Reported measurements

As measured, Ca1.05Mg0.27Fe0.63Mn0.05(CO3)2 (R-3, ankerite) is found to have a unit cell of a = 4.83 Å, c = 16.167 Å.